{"formula": "Cs2Sn2Se5 (monoclinic)", "source": "measured", "monoclinic angle β [°]": 96.23}
{"formula": "SiAs (GaTe type, monoclinic)", "source": "measured", "monoclinic angle β [°]": 106}